[lab-measured] Cr (bcc): work function = 4.45 eV